What is the band gap of CeMg2? It has none, as it is a metal. MgZn2 has a band gap of 0 eV. It is a metal. Cesium magnesium iodide possesses a band gap of about 4.8 eV. MgY2S4 has a band gap of 2.38 eV.